How wide is the band gap in Na2SrGeS4? It's around 3.8 eV.

CsLaGeS4 is a wide-gap material with a band gap of approximately 3.6 eV.